composition, source, heat capacity [J/(mol K)]
"HgO (red, 298 K)", measured, 44.06